Laboratory data

By experiment, one obtains for Pr (polycrystal, for Pr) an effective paramagnetic moment of 3.65 μB.
Measurements on HoAlO3 (powder, Curie-Weiss fit 350-650 K, for Ho) yield an effective paramagnetic moment of 11.26 μB.
By experiment, one obtains for MnAs0.9P0.1 (MnP type, low-spin state, above Néel temperature, below structural transition, for Mn) an effective paramagnetic moment of 2.09 μB.
By experiment, one obtains for GdCu2In (Fm-3m, L2_1 (Heusler), for Gd) an effective paramagnetic moment of 7.6 μB.